MgCO3 (R-3c, magnesite, 700 K) by measurement -> volume thermal expansion coefficient 49.96 10⁻⁶/K
GdAlO3 by measurement -> volume thermal expansion coefficient 26 10⁻⁶/K
Al0.2Ga0.8PO4 (F-43m, powder, high-cristobalite, above the low-high cristobalite transition) by measurement -> volume thermal expansion coefficient 19.3 10⁻⁶/K
CaMgSi2O6 (C2/c, diopside, 297 to 1273 K) by measurement -> volume thermal expansion coefficient 33.3 10⁻⁶/K
Mg2SiO4 (Pnma, forsterite, 150 K) by measurement -> volume thermal expansion coefficient 14.1 10⁻⁶/K
NaOH (293 to 393 K) by measurement -> volume thermal expansion coefficient 84 10⁻⁶/K
SiCl4 (78 to 194 K) by measurement -> volume thermal expansion coefficient 510 10⁻⁶/K
C (Fd-3m, diamond, 1600 K) by measurement -> volume thermal expansion coefficient 17.26 10⁻⁶/K